Values from experiment

According to lab measurements, Be (polycrystal, for V) has a diffusion prefactor D0 of 29 cm²/s.